Reported measurements

Experiment gives BaMoO3 (cubic perovskite) a shear modulus of 94 GPa.

Experiments find that Ni3Sn4 has a shear modulus of 45 GPa.

Experiments find that Fe (polycrystal, α, bcc) has a shear modulus of 82 GPa.

Experiment gives MgO (isotropic average, 300 K) a shear modulus of 132 GPa.

Experiment gives Cu (polycrystal) a shear modulus of 43 GPa.

Experiment gives KPb2Cl5 (P21/c, monoclinic, G66 component) a shear modulus of 14 GPa.

Experiments find that Fe (α, along [100]) has a shear modulus of 116 GPa.

Experiment gives Ta (Im-3m, bcc) a shear modulus of 69 GPa.

Experiments find that Al2O3 (R-3c, ceramic, corundum, 0% porosity, 298 K) has a shear modulus of 163 GPa.

Experiments find that Be4B (ceramic, contains BeO and BeB2 impurities, some porosity) has a shear modulus of 135 GPa.

Experiment gives CaO (900 K) a shear modulus of 72 GPa.

Experiments find that Ti (293 K) has a shear modulus of 42 GPa.